YBa2Cu3O7 (film, c-axis aligned laser-ablated film, as deposited) was studied experimentally, and its superconducting temperature equals 90 K.